As measured, Eu (Im-3m, bcc) is found to have a melting point of 827 °C.
As measured, PbSe (rock salt) is found to have a melting point of 1080 °C.
As measured, CoCl2 (hexagonal, in HCl gas) is found to have a melting point of 724 °C.
YAlO3 (orthorhombic perovskite, Nd-doped laser crystal) was studied experimentally, and its melting point equals 1880 °C.
As measured, TlI is found to have a melting point of 440 °C.
As measured, HfTiO4 (approximate value) is found to have a melting point of 1980 °C.
AgBi3S5 (pavonite, incongruent) was studied experimentally, and its melting point equals 732 °C.
Na2S5 was studied experimentally, and its melting point equals 255 °C.
As measured, Co2Si (β, congruent) is found to have a melting point of 1330 °C.
As measured, Na5Dy9F32 (congruent) is found to have a melting point of 1020 °C.
MoSi2 (tetragonal) was studied experimentally, and its melting point equals 2020 °C.
V2O3 (R-3c, corundum) was studied experimentally, and its melting point equals 1970 °C.
Pt0.9505Au0.0495 was studied experimentally, and its melting point equals 1740 °C.
Nd2O3 was studied experimentally, and its melting point equals 2230 °C.
As measured, Ti is found to have a melting point of 1670 °C.
HI (triple point) was studied experimentally, and its melting point equals -51 °C.
As measured, Na2CO3(H2O)10 (natron, incongruent) is found to have a melting point of 32 °C.